Values from experiment

By experiment, one obtains for Nb (bcc, Nb-95 tracer, for Nb, 1973 to 2603 K) an activation energy of diffusion of 95 kcal/mol. By experiment, one obtains for ZnFe2O4 (for Fe, 1073 to 1573 K) an activation energy of diffusion of 82 kcal/mol.